compound & method & cohesive energy [kJ/mol] \\
\hline
Si (enthalpy of sublimation at 298 K, 298 K) & experiment & 450 \\
Ca (standard enthalpy of atomisation, 298 K) & experiment & 178.2 \\
Re (enthalpy of atomization) & experiment & 776 \\
Mn (heat of sublimation at 25 C, 298 K) & experiment & 291 \\
Mo (sublimation enthalpy to atoms) & experiment & 659 \\
Sr (fcc) & experiment & 166 \\
LiOH (298 K) & experiment & 1111.1 \\
B (atomization enthalpy at 0 K, 0 K) & experiment & 566 \\
Rb (standard enthalpy of atomisation at 298.15 K, 298 K) & experiment & 80.9 \\
MnO2 (enthalpy of atomisation at 298 K, 298 K) & experiment & 1299.1 \\
Cd (heat of atomisation) & experiment & 112 \\
Zn (atomization enthalpy at 298 K, 298 K) & experiment & 131 \\